Experimental results

compound & method & superconducting temperature [K] \\
\hline
YBa2Cu3O7 (film, 123, zero resistance, CVD at 900 C on SrTiO3, vapour Ba/Y 1.43, Cu/Y 1.60) & experiment & 88 \\
Ca3Al2O5Fe2P2 (I4/mmm, 32522 type, maximum Tc) & experiment & 16 \\
Tc (hcp) & experiment & 7.7 \\
YBa2Cu3O6.93 (maximum, oxygen deficiency near 0.07) & experiment & 95 \\
LaO0.9F0.1FeAs (approximate, maximum versus F doping) & experiment & 26 \\
Bi1.8Pb0.2Ba1.9Ti0.1Ca2Cu3O10 (ceramic, midpoint of resistive transition, nominal composition) & experiment & 128.65 \\
Nb3Al (Pm-3n, A15, high-Tc sample) & experiment & 19.4 \\
Al (Fm-3m, α, A1) & experiment & 1.175 \\
Nb3Ge & experiment & 22.65 \\
Nd1.865Ce0.135CuO4 (film, onset of transition, (1-10) film on SrTiO3, optimally annealed) & experiment & 12.8 \\
UAl2Ge2 & experiment & 1.6 \\
YBa2Cu4O8 (approximate value, p-type) & experiment & 80 \\
Nb3Au (Pm-3n, A15, ordered state) & experiment & 11 \\
Nb3Sn0.56Ge0.44 (Pm-3n, Cr3Si type) & experiment & 6.8 \\
H0.01NbSe2 (2H, hydrogen-intercalated 2H-NbSe2) & experiment & 7.45 \\
Os (polycrystal, zero magnetic field) & experiment & 0.638 \\
Ti0.6906Nb0.3094 (Im-3m, bcc, transition midpoint; beta-annealed and quenched) & experiment & 8.5 \\
LaAg & experiment & 1.077 \\
Pr0.5Ca0.5Ba2Cu3O7 (film) & experiment & 43 \\
La2CuO4.04 (diamagnetic onset at 10 mT) & experiment & 30 \\
Mo6S8Y1.2 (R-3, Mo6PbS8 type) & experiment & 3 \\
YBa2Cu3O7 (average of several reports) & experiment & 93.3 \\
CeCu2Si2 & experiment & 0.64 \\
In (face-centered tetragonal) & experiment & 3.4035 \\
Ba0.6K0.4BiO3 (oxygen-deficient) & experiment & 25 \\
Bi2Sr2CaCu2O8 (oxygen excess, O8+x) & experiment & 85 \\
SrAuSi3 (I4mm, polycrystal, BaNiSn3 type, zero magnetic field) & experiment & 1.6 \\
Y0.2La0.2Sm0.2Dy0.2Er0.2Ba2Cu3O7 (polycrystal, approximate; oxygen content 7-delta) & experiment & 92 \\
Tl0.46Bi0.46Mo6S7.5 (upper end of transition, lower end 5.95 K) & experiment & 6.41 \\
YBa2Cu3O7 (123) & experiment & 90 \\
V3Si0.1Ga0.9 (Pm-3n, Cr3Si type) & experiment & 10.6 \\
V2(Hf0.5Zr0.5) (Fd-3m, C15 (Laves phase)) & experiment & 10.1 \\